Laboratory data

Fe0.710Ni0.290 (polycrystal, at 1050 Oe) was studied experimentally, and its saturation magnetostriction equals 10 10⁻⁶. As measured, Ni0.8Fe2.2O4 (Fd-3m, spinel, along [100], 293 K) is found to have a saturation magnetostriction of -36 10⁻⁶. As measured, Ni0.44Fe0.56 (45 Ni : 55 Fe, taken as weight percent) is found to have a saturation magnetostriction of 27 10⁻⁶. As measured, GdFe2 (polycrystal, MgCu2 type, 298 K) is found to have a saturation magnetostriction of 39 10⁻⁶. Fe2.96Ti0.04O4 (along [111], 290 K) was studied experimentally, and its saturation magnetostriction equals 87 10⁻⁶. As measured, Y3Fe4.25Al0.75O12 (garnet, along [100], 300 K) is found to have a saturation magnetostriction of -1.2 10⁻⁶. Co0.8Fe2.2O4 (along [100], 298 K) was studied experimentally, and its saturation magnetostriction equals -590 10⁻⁶.